Laboratory data

According to lab measurements, Li2SO4 (F-43m, β) has a heat of fusion of 2.05 kcal/mol.